Measured properties

composition	Grüneisen parameter (experimental)
Y	1
Cd	2.35